Reported measurements

formula & method & refractive index \\
\hline
MgO (at 5000 nm) & experiment & 1.636 \\
CuCl (at 10000 nm) & experiment & 1.9 \\
H2O (P63/mmc, at 589 nm, ice Ih, along c) & experiment & 1.313 \\
CaSiO3 (P1, at 589 nm, β, wollastonite-1A, middle principal value) & experiment & 1.6256 \\
GdBO3 (at 589 nm, greatest principal value) & experiment & 1.831 \\
CaV4O10(H2O)5 (P-1, at 589 nm, melanovanadite, middle principal value) & experiment & 1.96 \\
Na3AlF6 (film, cryolite, evaporated film, approximate) & experiment & 1.35 \\
CaF2 (Fm-3m, at 589 nm, fluorite, mineral, isotropic) & experiment & 1.43 \\